Laboratory data

Q: What refractive index has been measured for Al2O3 (film, at 400 nm, γ)?
A: 1.656.